Reported measurements

## NaAlSi2O6 (jadeite, 298 K)
Measured results
formation enthalpy: -3020 kJ/mol

## LiF (cubic)
Measured results
formation enthalpy: -616 kJ/mol